Values from experiment

When SnO2 (P42/mnm, at 589 nm, cassiterite, natural mineral, in the basal plane) is measured, the refractive index is 2.006.
When CdTe (at 1150 nm, 293 K) is measured, the refractive index is 2.7902.
When CaO2 (at 589 nm, tetragonal) is measured, the refractive index is 1.895.
Researchers measured CoF2 (at 589 nm, middle principal value) and found that its refractive index is 1.524.
When KCN (at 589 nm, 298 K) is measured, the refractive index is 1.41.
When SbSI (at 633 nm, I (paraelectric), along b, 295 K) is measured, the refractive index is 3.63.
Researchers measured SiO2 (amorphous, fused silica fiber) and found that its refractive index is 1.459.
When Ge (at 85106 nm) is measured, the refractive index is 4.0054.
When SiC (P63mc, wurtzite) is measured, the refractive index is 2.654.
When CaSO4 (at 589 nm, anhydrite, natural mineral) is measured, the refractive index is 1.58.
When Ca2P2O7 (at 589 nm, monoclinic, least principal value) is measured, the refractive index is 1.584.
When BaZnF4 (at 1060 nm, greatest principal value) is measured, the refractive index is 1.514.
Researchers measured Al6Si2O13 (at 589 nm, mullite, average for natural mineral, middle principal value) and found that its refractive index is 1.652.
Researchers measured Al2O3 (R-3c, at 632.8 nm, corundum, along c) and found that its refractive index is 1.7579.
Researchers measured TiO2 (at 589.3 nm, rutile, along c) and found that its refractive index is 2.909.
When CdTe (at 10000 nm, cubic, 298 K) is measured, the refractive index is 2.6724.
When Na2HAsO4(H2O)7 (at 535 nm, Tl light, greatest principal value) is measured, the refractive index is 1.4814.
Researchers measured CsH2AsO4 (in the basal plane) and found that its refractive index is 1.554.
When Mg3(AsO4)2(H2O)8 (at 589 nm, middle principal value) is measured, the refractive index is 1.571.
When Fe3(PO4)2(OH)2(H2O)4 (P21/c, at 589 nm, whitmoreite, greatest principal value) is measured, the refractive index is 1.745.
When RbIn(SO4)2(H2O)12 (at 589 nm, alum) is measured, the refractive index is 1.4638.
When NaAl3(PO4)2(OH)4 (at 589 nm, brazilianite, greatest principal value) is measured, the refractive index is 1.62.
Researchers measured Cu(BF4)2(H2O)6 (at 589 nm, middle principal value) and found that its refractive index is 1.5.
Researchers measured AgGaS2 (at 600 nm, along c) and found that its refractive index is 2.525.
Researchers measured Re (at 589 nm, bulk) and found that its refractive index is 3.18.
When Na2HAsO4(H2O)12 (at 589 nm, greatest principal value) is measured, the refractive index is 1.4513.
When SiC (at 589 nm, uniaxial polytype, not named, along c) is measured, the refractive index is 2.6911.
When Al2O3 (sapphire, transparent range, rounded) is measured, the refractive index is 1.7.
When K2Co(SO4)2(H2O)6 (at 656 nm, monoclinic, greatest principal value) is measured, the refractive index is 1.4977.
Researchers measured CaWO4 (at 589 nm, scheelite, mean of highest and lowest indices) and found that its refractive index is 1.926.
When CsI (at 35840 nm, 297 K) is measured, the refractive index is 1.6921.
Researchers measured TiO2 (P42/mnm, at 579 nm, rutile, in the basal plane, 298 K) and found that its refractive index is 2.6214.